Reported measurements

- SiO2 (quartz, X-cut plate, thickness direction): piezoelectric coefficient d11 (measured) 2.3 pC/N
- Ca3TaGa3Si2O14 (P321, langasite type, 298 K): piezoelectric coefficient d11 (measured) 4 pC/N
- SiO2 (quartz): piezoelectric coefficient d11 (measured) -2.09 pC/N
- SiO2 (quartz, right-handed quartz, class 32): piezoelectric coefficient d11 (measured) -2.3 pC/N
- Sr3Ga2Ge4O14: piezoelectric coefficient d11 (measured) 9.41 pC/N
- GaPO4: piezoelectric coefficient d11 (measured) 4.5 pC/N
- SiO2 (quartz): piezoelectric coefficient d11 (measured) 2.3 pC/N
- SiO2 (α-quartz, 573 K): piezoelectric coefficient d11 (measured) 1.83 pC/N